Task: give the experimental result for Ce (for Ce-Ce, 298 K).
Answer: bond length 3.65 Å